Values from experiment

In the laboratory, Os (P63/mmc, hcp, from unit cell) shows a density of 23 g/cm³.
In the laboratory, Pb2Ag3Sb3S8 (diaphorite) shows a density of 6 g/cm³.
In the laboratory, InSb (F-43m, zincblende, 300 K) shows a density of 5.8 g/cm³.
According to lab measurements, InLaS3 (Pbam, orthorhombic, directly measured density) has a density of 4.7 g/cm³.
According to lab measurements, Fe (α, 293 K) has a density of 7.9 g/cm³.
According to lab measurements, NaAlSi3O8 (albite, printed as specific gravity) has a density of 2.6 g/cm³.
According to lab measurements, Ca3Mg(BO3)2(CO3)(H2O)0.36 (F4132, sakhaite, calculated from cell) has a density of 2.8 g/cm³.
In the laboratory, Pt2Si shows a density of 16 g/cm³.
In the laboratory, Li (given as specific gravity, 293 K) shows a density of 0.53 g/cm³.
In the laboratory, In2.1Pb4Bi3.9Se13 (orthorhombic, calculated from lattice parameters) shows a density of 7.6 g/cm³.
In the laboratory, Gd3Ga5O12 shows a density of 7.1 g/cm³.
In the laboratory, CsTeF5 (Pnma, orthorhombic) shows a density of 4.1 g/cm³.
According to lab measurements, B10H14 (monoclinic, 298 K) has a density of 0.95 g/cm³.
In the laboratory, Cu2V2O7 (C2/c, β (ziesite), calculated from X-ray cell) shows a density of 3.9 g/cm³.
In the laboratory, BaTiSi3O9 (benitoite, from specific gravity) shows a density of 3.6 g/cm³.
In the laboratory, UB12 (Fm-3m, D2f, calculated from X-ray lattice constants) shows a density of 5.8 g/cm³.